compound	melting point (measured) [°C]
NH4Cr(SO4)2(H2O)12 (Pa-3, incongruent, melts in its own crystal water)	94